Values from experiment

Measurements on Al2O3 (R-3c, corundum, in the basal plane, 770 K) yield a static permittivity of 9.92.

Measurements on KAlSi2O6 (leucite, above 1 MHz) yield a static permittivity of 7.13.

By experiment, one obtains for BaTiO3 (ceramic, tetragonal perovskite, poled, clamped (constant strain), along poling axis) a static permittivity of 1260.

By experiment, one obtains for Si (low frequency, 298 K) a static permittivity of 11.

By experiment, one obtains for BeO (ceramic, 99% pure, at 10 GHz, 773 K) a static permittivity of 6.3.

By experiment, one obtains for Bi0.36Pb0.64Sc0.36Ti0.64O3 (ceramic) a static permittivity of 1450.

By experiment, one obtains for GaAs (F-43m, zincblende) a static permittivity of 12.4.

Measurements on Na8Al6Si6O24Cl2 (sodalite) yield a static permittivity of 6.8.

Measurements on BaTiO3 (ceramic, poled ceramic, along poling axis (eps33)) yield a static permittivity of 1700.

By experiment, one obtains for LiF (Fm-3m, NaCl type) a static permittivity of 8.9.

By experiment, one obtains for Bi4Ti2.985(Cu0.3333Nb0.6667)0.015O12 (ceramic, at 100 kHz, 298 K) a static permittivity of 120.

By experiment, one obtains for NH4Br (solid, at 1 MHz, 293 K) a static permittivity of 7.1.

By experiment, one obtains for BaTiO3 (ceramic, poled, unclamped (constant stress), along poling axis, 300 K) a static permittivity of 1700.

By experiment, one obtains for GaAs (Cr-doped) a static permittivity of 13.

By experiment, one obtains for SiC (P63mc, 4H, 298 K) a static permittivity of 10.1.

By experiment, one obtains for SrO (at 2 MHz, 273 K) a static permittivity of 13.3.

By experiment, one obtains for BaTiO3 (4mm, clamped, in the basal plane) a static permittivity of 1970.

By experiment, one obtains for MgO (Fm-3m, rocksalt, 300 K) a static permittivity of 9.9.

By experiment, one obtains for Sr0.25Ba0.75Nb2O6 (at 10 kHz, along c) a static permittivity of 250.

Measurements on Ba4.5Nd9Ti18O54 (ceramic, at microwave frequencies) yield a static permittivity of 84.

Measurements on SiO2 (amorphous, at 1 MHz, 298 K) yield a static permittivity of 3.8.

By experiment, one obtains for Nb2O5 (film) a static permittivity of 39.

Measurements on Ba3ZnNb2O9 (ceramic, microwave frequency, annealed in nitrogen) yield a static permittivity of 41.

Measurements on Al2O3 (ceramic, hot-pressed, microwave radome material) yield a static permittivity of 10.